Experiment gives Be (298 K) a cohesive energy of 76.6 kcal/mol.
Experiment gives AgI (experimental atomization energy per formula unit) a cohesive energy of 108.3 kcal/mol.
Experiments find that AgCl has a cohesive energy of 119 kcal/mol.
Experiments find that Ba (at 298.15 K or the melting point, whichever is lower) has a cohesive energy of 42.8 kcal/mol.
Experiment gives Sr (heat of atomization, 300 K) a cohesive energy of 39.1 kcal/mol.
Experiments find that Tb (enthalpy of sublimation at 298 K, 298 K) has a cohesive energy of 92.9 kcal/mol.
Experiment gives Mg (heat of atomisation) a cohesive energy of 35.6 kcal/mol.
Experiments find that AgBr (298 K) has a cohesive energy of 118.7 kcal/mol.
Experiment gives MnO (six-coordinate structure) a cohesive energy of 219 kcal/mol.
Experiments find that Cu (latent heat of vaporization) has a cohesive energy of 81.7 kcal/mol.
Experiment gives Sb a cohesive energy of 60.8 kcal/mol.
Experiments find that Lu (P63/mmc, hcp, heat of sublimation at 25 C, 298 K) has a cohesive energy of 102.25 kcal/mol.
Experiments find that C (graphite, atomisation enthalpy at 25 C, 298 K) has a cohesive energy of 172 kcal/mol.
Experiments find that Np has a cohesive energy of 113 kcal/mol.
Experiment gives Mg (P63/mmc, hcp, enthalpy of atomization, 298 K) a cohesive energy of 35.1 kcal/mol.
Experiments find that Ni (α) has a cohesive energy of 101 kcal/mol.